{"formula": "NaAlSi0.668Ge0.332 (P4/nmm, anti-PbFCl type)", "source": "measured", "superconducting temperature [K]": 5.6}
{"formula": "V3Ir (Pm-3n, A15, highest reported at stoichiometric composition)", "source": "measured", "superconducting temperature [K]": 0.1}